Laboratory data

Measurements on Ce0.6Y0.4PdAl (P-62m, ZrNiAl type, phase 1 of two coexisting isostructural phases, nominal composition, 298 K) yield a unit cell of a = 7.19 Å, c = 4.1 Å. Measurements on MnCl2(H2O)2 (monoclinic, CoCl2·2H2O type, 298 K) yield a unit cell of b = 8.8 Å.